Consider Al₂O₃ (sapphire), which has a bandgap of approximately 9.0 eV.

What is the bandgap of Ce₃Al₁₁? It has none, as it is a metal.

CuAlS₂ (E_g = 3.5 eV) is a wide-gap material.

The bandgap of Al is 0 eV, as it is metallic.